Laboratory data

By experiment, one obtains for GeO2 (tetragonal, in the basal plane) a refractive index of 1.99.

Measurements on LiH2PO3 (at 579 nm, greatest principal value) yield a refractive index of 1.556.

By experiment, one obtains for ZnSe (at 548 nm, cubic) a refractive index of 2.66.

By experiment, one obtains for LiI(H2O)3 (at 589 nm, hexagonal, in the basal plane) a refractive index of 1.655.

Measurements on KMgV5O14(H2O)8 (P-1, at 589 nm, hummerite, mean index) yield a refractive index of 1.81.

By experiment, one obtains for Ge (at 193 nm) a refractive index of 1.13.

By experiment, one obtains for PbS2O6(H2O)4 (at 579 nm, rhombohedral, along c) a refractive index of 1.6557.

Measurements on Ni (at 630 nm) yield a refractive index of 1.89.

By experiment, one obtains for Fe2(AsO4)(SO4)(OH)(H2O)5 (P21/c, at 589 nm, sarmientite, greatest principal value) a refractive index of 1.698.

By experiment, one obtains for H2O (at 589 nm, ice, hexagonal) a refractive index of 1.309.

Measurements on NaBePO4 (at 589 nm, beryllonite, greatest principal value) yield a refractive index of 1.56.

By experiment, one obtains for NaAlSiO4 (at 589 nm, high carnegieite, cubic, high-temperature form) a refractive index of 1.51.

Measurements on ZnSe (at 10600 nm, cubic) yield a refractive index of 2.4.

By experiment, one obtains for NH4NO3 (solid, helium light, middle principal value) a refractive index of 1.611.

Measurements on Zn3(PO4)2(H2O)4 (at 589 nm, parahopeite, greatest principal value) yield a refractive index of 1.637.

Measurements on ZnSe (film, sputtered film, middle of transparent range) yield a refractive index of 2.42.